Reported measurements

As measured, Sn (gray, 298 K) is found to have a standard entropy of 44 J/(mol K).
As measured, H3PO4 (298 K) is found to have a standard entropy of 111 J/(mol K).
As measured, WOCl2 (298 K) is found to have a standard entropy of 134 J/(mol K).
KMg3AlSi3O10(OH)2 (phlogopite, 298 K) was studied experimentally, and its standard entropy equals 335 J/(mol K).
W (298.15 K) was studied experimentally, and its standard entropy equals 33 J/(mol K).
As measured, Ca3Al2Si3O12 (grossular, 298 K) is found to have a standard entropy of 255 J/(mol K).
As measured, SrCl2(H2O)2 (298 K) is found to have a standard entropy of 218 J/(mol K).
Ca2Al2SiO7 (gehlenite, 298 K) was studied experimentally, and its standard entropy equals 210 J/(mol K).
CrF2 (298 K) was studied experimentally, and its standard entropy equals 90 J/(mol K).
CrBr3 (298.15 K) was studied experimentally, and its standard entropy equals 160 J/(mol K).
NiSO4 (298.15 K) was studied experimentally, and its standard entropy equals 92 J/(mol K).
As measured, CaSO4(H2O)0.5 (α, 298 K) is found to have a standard entropy of 130 J/(mol K).
MnP (rhomb, 298 K) was studied experimentally, and its standard entropy equals 52 J/(mol K).
As measured, Be (P63/mmc, hcp, 298 K) is found to have a standard entropy of 9.5 J/(mol K).
As measured, Ta (Im-3m, bcc, 298 K) is found to have a standard entropy of 42 J/(mol K).
LiBr (298.15 K) was studied experimentally, and its standard entropy equals 74 J/(mol K).
As measured, Na2O (298 K) is found to have a standard entropy of 75 J/(mol K).
As measured, Cs (298 K) is found to have a standard entropy of 85 J/(mol K).
K2SO4 (298 K) was studied experimentally, and its standard entropy equals 177 J/(mol K).
As measured, Rb (298 K) is found to have a standard entropy of 77 J/(mol K).
As measured, Ag (Fm-3m, fcc, 298 K) is found to have a standard entropy of 43 J/(mol K).
VN (cubic, 298 K) was studied experimentally, and its standard entropy equals 37 J/(mol K).
UO2.25 (U4O9 form stable below 348 K, 298.15 K) was studied experimentally, and its standard entropy equals 84 J/(mol K).
As measured, Sb2S3 (stibnite, 298.15 K) is found to have a standard entropy of 182 J/(mol K).
Ca3Ti2O7 (298 K) was studied experimentally, and its standard entropy equals 235 J/(mol K).
Ca2Al2FeSi3O12(OH) (P21/m, epidote, re-evaluated from the same calorimetric data, 298 K) was studied experimentally, and its standard entropy equals 333 J/(mol K).
As measured, Ca5(PO4)3OH (hydroxyapatite, 298 K) is found to have a standard entropy of 390 J/(mol K).
As measured, MgS (298 K) is found to have a standard entropy of 50 J/(mol K).
As measured, KReO4 (298 K) is found to have a standard entropy of 168 J/(mol K).
As measured, As4O6 (monoclinic, 298 K) is found to have a standard entropy of 234 J/(mol K).
As measured, MgSiO3 (enstatite, 298 K) is found to have a standard entropy of 68 J/(mol K).
FeCO3 (siderite, 298 K) was studied experimentally, and its standard entropy equals 93 J/(mol K).